formula	formation enthalpy (lab-measured) [kJ/mol]
Sr(IO3)2(H2O)	-1313
SrH2	-176.6
Fe3Al2Si3O12 (almandine, 298.15 K)	-5263.6
Al2Si2O5(OH)4 (dickite, 298.15 K)	-4118.8
C (diamond, relative to graphite, 298 K)	1.85
K2CrO4 (β, 298 K)	-1383
GdAlO3 (perovskite, 298 K)	-1785
CsBr (Pm-3m, CsCl type, 298 K)	-394.4
RbCl (cubic, 298 K)	-436
TeCl4 (298.15 K)	-312.84
Fe3P (298 K)	-163.2
RbF (cubic, 298 K)	-554
CdSe (P63mc, wurtzite, 298 K)	-144.8
PH4I (tetragonal, 298 K)	-69
TiCl2 (298 K)	-513.8
KHSO4 (α, orthorhombic)	-1161